| compound | unit cell, measured |
|---|---|
| LaCd (Pm-3m, CsCl type (B2)) | a = 3.91 Å |
| CsH5(AsO4)2 | a = 10.983 Å, b = 7.943 Å, c = 9.844 Å |